Experimental results

Experiment gives CdS0.8Te0.2 (film, direct allowed transition, Tauc plot) an optical gap of 2.0 eV.
Experiments find that Sr(PO3)2 (amorphous, metaphosphate glass, thin sample, edge at 180 nm, VUV transmission edge) has an optical gap of 6.8 eV.
Experiments find that Si (amorphous, film, PECVD from silane) has an optical gap of 1.7 eV.
Experiment gives AlB12 (α, optical absorption, 300 K) an optical gap of 1.96 eV.
Experiments find that ZnO (film, approximate; nanocrystalline film, 5 nm crystallites, unusual high-pressure-type phase, optical absorption) has an optical gap of 3.3 eV.
Experiment gives CaTaO2N (perovskite, diffuse reflectance) an optical gap of 2.6 eV.
Experiments find that Cs5P5Se12 (P-4, approximate, absorption edge) has an optical gap of 2.17 eV.
Experiments find that Ga2O3 (film, β, direct, annealed sputtered polycrystalline film with homo-buffer layer, Tauc plot) has an optical gap of 4.95 eV.
Experiment gives CuCl (cubic, excitonic) an optical gap of 3.3 eV.
Experiment gives SrTiO3 (powder, diffuse reflectance spectroscopy) an optical gap of 3.1 eV.
Experiments find that La2SrFe1.8Cr0.2O7 (sol-gel (Pechini) prepared photocatalyst) has an optical gap of 1.66 eV.
Experiments find that PbS (direct transitions, extrapolated absorption edge, optical absorption, 300 K) has an optical gap of 0.41 eV.
Experiments find that In2S3 (Fd-3m, β, cubic spinel) has an optical gap of 2.05 eV.
Experiments find that BaB2O4 (R3c, β, absorption edge at 185 nm) has an optical gap of 6.7 eV.
Experiment gives CdS (bulk, optical absorption threshold) an optical gap of 2.4 eV.
Experiments find that ZnO (P63mc, film, 1.4e+20 carriers per cm³, wurtzite, direct, 0.7 at.% F-doped, n-type, band-filling shifted, Tauc plot) has an optical gap of 3.41 eV.
Experiment gives TiO2 (undoped, Tauc exponent 1/2, UV-vis Tauc plot) an optical gap of 3.15 eV.
Experiment gives NaNbO3 (ceramic, orthorhombic perovskite, diffuse reflectance) an optical gap of 3.34 eV.
Experiments find that TiO2 (powder, from absorption edge, diffuse reflectance) has an optical gap of 3.2 eV.
Experiment gives V2O5 (film, direct forbidden fit, electron-beam deposited at 603 K) an optical gap of 1.98 eV.
Experiments find that As2Se3 (amorphous, photon energy where absorption coefficient is 100 cm-1, 298 K) has an optical gap of 1.62 eV.
Experiments find that SiH0.26 (amorphous, hydrogenated amorphous silicon, Tauc plot) has an optical gap of 1.82 eV.
Experiment gives Zn0.3Be0.25Mg0.45O (P63mc, film, wurtzite, composition approximate, optical transmittance) an optical gap of 4.5 eV.
Experiments find that Si0.975Ge0.025 (amorphous, film, hydrogenated (a-Si1-xGex:H), glow discharge) has an optical gap of 1.74 eV.